Values from experiment

composition	band gap (lab-measured) [eV]
Al0.35Ga0.65As (approximate value)	1.9
ZnS (F-43m, zincblende, direct)	3.8
Rb2Fe4Se5 (I4/m, iron-vacancy-ordered 245, direct, optical conductivity)	0.45
Cs2AgTlBr6 (double perovskite, direct, parity-forbidden transition)	0.95
Y2O3 (cubic)	5.9
BaTiO3	3.15
Hg0.67Cd0.33Te (300 K)	0.34
MnO2 (α)	1.3
Cu2O (yellow exciton series)	2.17
CsF	9.9
Cu2O (direct, dipole-forbidden, yellow exciton series limit)	2.17
KCl (film, direct, Γ8- to Γ6+ interband transition, UV optical absorption, 10 K)	8.9
AgGaS2 (I-42d, chalcopyrite, direct, approximate)	2.6
K2Ag2GeSe4 (orthorhombic)	2.0
(Al0.08Ga0.92)0.5In0.5P (direct)	1.99
GaAs (0 K value from Varshni fit to temperature dependence, 0 K)	1.52
PbTe (Fm-3m, NaCl type, approximate)	0.32
Al2O3 (sapphire, parallel)	8.0
LiGaS2	4.15
RbCaF3	10.9
Nd0.5Sr0.5MnO3 (approximate; charge gap of charge-ordered state, low temperature, vacuum tunnelling)	0.25
ZnS (cubic, 298 K)	3.6
C (diamond, indirect)	5.45
InP (low temperature, about 0 K, 0 K)	1.42
AlP (F-43m, zincblende, indirect, extrapolated to 0 K, 0 K)	2.52
C (amorphous, film, diamond-like carbon, magnetron sputtered at 200 W)	2.0
Gd2Cl3 (from slope of log resistivity vs 1/T, resistivity versus temperature)	0.85
GaN (P63mc, wurtzite, at Γ)	3.4
NaCl (Fm-3m, rocksalt, direct, Γ15(3/2)-Γ1 interband threshold, optical absorption, 80 K)	8.4
ZnO (P63mc, wurtzite, from exciton spectra)	3.44
CdGeAs2 (I-42d, chalcopyrite, direct, extrapolated to 0 K by Varshni fit to 10-240 K data, photoconductivity onset, 0 K)	0.58
Bi1.9866Sn0.0134Te3 (298 K)	0.17